formula, source, linear thermal expansion coefficient [10⁻⁶/K]
"BaFeSn(PO4)3 (powder, NZP type, along a, 298 to 1073 K)", measured, 23.57
Fe (723 K), measured, 17.21
Al (500 K), measured, 26.5
Au (10 K), measured, 0.2
"Al2O3 (sapphire, in the basal plane, 1500 K)", measured, 10
"Sn (approximate, along c, 298 K)", measured, 30
"MgAl2O4 (Fd-3m, ceramic, spinel, mean up to the stated temperature)", measured, 9.4
"MgO (ceramic, 298 to 873 K)", measured, 13.68
"Cr (body centered cubic, 298 to 773 K)", measured, 8.85
"CsZr2(PO4)3 (ceramic, NZP type, bulk, 296 to 1273 K)", measured, 0.96
"CaCO3 (along c, 200 K)", measured, 22.4
"Ba2MnMoO6 (perovskite, oxygen-deficient, in H2, 873 to 1173 K)", measured, 15.6
"BN (P63mc, wurtzite, in the basal plane, 300 K)", measured, 2.3
"Al (fcc, 298 K)", measured, 23
SiC (293 to 2273 K), measured, 5.85
"Be (in the basal plane, 500 K)", measured, 17
"HfB2 (polycrystal, 298 to 1273 K)", measured, 5.5
"SiO2 (amorphous, fused silica, 673 to 873 K)", measured, 0.59
"SiC (bulk value, 293 to 2173 K)", measured, 5.2
V (293 to 373 K), measured, 8
"SiC (ceramic, sintered, 273 to 1773 K)", measured, 4.9
"YAl3(BO3)4 (Yb-doped, along c)", measured, 8.1
"SiO2 (amorphous, sintered fused silica ceramic, 293 to 1273 K)", measured, 0.51
"BeO (ceramic, 97% dense, 298 to 773 K)", measured, 7.6
"Sm (trigonal, 373 to 673 K)", measured, 9
"V (bcc, 273 to 373 K)", measured, 8.4
ZnO (along a), measured, 4.8
"AlPO4 (quartz, mean linear coefficient, 873 to 1573 K)", measured, -7.57
"KF (Fm-3m, rock-salt)", measured, 31
"BeO (ceramic, 293 to 773 K)", measured, 7.7
"Au (polycrystal, 83 to 289 K)", measured, 13.1
"MgO (Fm-3m, periclase, 573 K)", measured, 11.6